Researchers measured Fe (initial heat of chemisorption, for H2) and found that its heat of adsorption is 150 kJ/mol.
When SiO2 (silicalite (MFI), microporous pure-silica zeolite, zero loading, for SF6) is measured, the heat of adsorption is 34 kJ/mol.
When Cr2O3 ((001) face, for O2) is measured, the heat of adsorption is 94 kJ/mol.
Researchers measured SiO2 (quartz column surface in dry He+O2 stream, trace coverage, for PuO2) and found that its heat of adsorption is 175 kJ/mol.